Experimental results

As measured, SiO2 (amorphous, hypersonic, at 12.4 GHz, 296 K) is found to have a transverse speed of sound of 3.79 km/s.
As measured, InSb (slow transverse T2 mode, low temperature, along [110]) is found to have a transverse speed of sound of 1.67 km/s.
As measured, Mg2SiO4 (forsterite, displacement along [100], along [001]) is found to have a transverse speed of sound of 5.019 km/s.
As measured, AlSb (F-43m, zincblende, TA1 mode, along [110]) is found to have a transverse speed of sound of 2.28 km/s.
As measured, Pb (isotropic medium value, 298 K) is found to have a transverse speed of sound of 0.95 km/s.
As measured, Na2Al2Si3O10(H2O)2 (natrolite, quasi-shear, displacement in (001) plane, along [110]) is found to have a transverse speed of sound of 2.97 km/s.
As measured, BP (F-43m, zincblende, along [111]) is found to have a transverse speed of sound of 6.5 km/s.
(Mn0.02Fe0.64Mg0.23Ca0.11)3Al2Si3O12 (Ia-3d, garnet, displacement along [010], along [100]) was studied experimentally, and its transverse speed of sound equals 4.82 km/s.